Values from experiment

Researchers measured YbCl2 (SrI2 type) and found that its unit cell is b = 6.96 Å.

Researchers measured KHg(NCO)3 and found that its unit cell is a = 10.152 Å, b = 3.993 Å, c = 17.729 Å.

Researchers measured Ca3(AlO2)6(SiO2)12(H2O)18 (levynite) and found that its unit cell is a = 13.32 Å.

Researchers measured AlP (cubic) and found that its unit cell is a = 5.431 Å.

When AgGaTe2 (I-42d, chalcopyrite) is measured, the unit cell is a = 6.288 Å, c = 11.949 Å.

When NH4FeBP2O8(OH) (monoclinic) is measured, the unit cell is b = 8.309 Å.

Researchers measured Hg(NH3)2Br2 (cubic) and found that its unit cell is a = 4.221 Å.

Researchers measured Cu2SiS3 (monoclinic) and found that its unit cell is b = 11.23 Å.

When LiK2GaAs2 (orthorhombic) is measured, the unit cell is a = 12.445 Å, b = 15.243 Å, c = 6.232 Å.

Researchers measured Zn3(AsO4)2(H2O)2 (warikahnite) and found that its unit cell is a = 6.71 Å, b = 8.989 Å, c = 14.533 Å.

When Na7Ca(Al6Si6O24)(S5)Cl (bystrite) is measured, the unit cell is c = 10.691 Å.

Researchers measured Cu3Al4(PO4)3(OH)9(H2O)4 (zapatalite) and found that its unit cell is a = 15.22 Å, c = 11.52 Å.

Researchers measured TbFe4As12 (Im-3, polycrystal, filled skutterudite) and found that its unit cell is a = 8.296 Å.

Researchers measured Ni(NH3)6(ClO4)2 (Fm-3m, K2PtCl6 type (J1_1)) and found that its unit cell is a = 11.43 Å.

Researchers measured CoS2 (cubic) and found that its unit cell is a = 5.536 Å.

When Ba0.9Ca0.1Ti2O5 (polycrystal) is measured, the unit cell is a = 16.877 Å, b = 3.923 Å, c = 9.387 Å.